Values from experiment

compound, source, thermal conductivity [W/(m K)]
"CaO (ceramic, corrected to zero porosity, 1273 K)", measured, 7.8
"Al2O3 (R-3c, α, approximate mean over crystal directions, 373 K)", measured, 30
MgO (cubic), measured, 48
"B4C (ceramic, isotopic 10B and 12C, 96% dense, 360 K)", measured, 16
"IrSb3 (Im-3, skutterudite, lattice part, 298 K)", measured, 16
"BaTiO3 (ceramic, 473 K)", measured, 2.4
"Na0.01Cu1.80S (polycrystal, p-type, spark plasma sintered, 773 K)", measured, 0.7
Al (300 K), measured, 230
"Sm (α-Sm, 300 K)", measured, 13
Ti (400 K), measured, 20
"SnSe (polycrystal, 4.5e+20 carriers per cm³, n-type, 3% Sb-doped, sintered nanostructured, 823 K)", measured, 0.2
"SiC (polycrystal, β, cubic, CVD, approximate mean of 78 production runs, 298 K)", measured, 300
"SiO2 (quartz, along c, 373 K)", measured, 9
"Ti0.855Cr0.145 (bcc, approximate, matrix phase in diffusion multiple containing Laves precipitates)", measured, 7
"MgO (ceramic, dense-sintered, 1273 K)", measured, 6.3
"Ti (α, 33 K)", measured, 11
Ca (273 K), measured, 206
"AlN (ceramic, highest of five commercial grades, 298 K)", measured, 270
Zn (373 K), measured, 107
"BN (ceramic, hot-pressed, parallel orientation, 573 K)", measured, 15
Al2O3 (1588 K), measured, 4
"Mo (bcc, 2473 K)", measured, 86
Fe2O3 (hematite), measured, 10
"InAs (cubic, 500 K)", measured, 15